{"formula": "AgGa0.58In0.42Se2 (in the basal plane, 298 to 633 K)", "source": "measured", "linear thermal expansion coefficient [10⁻⁶/K]": 16.8}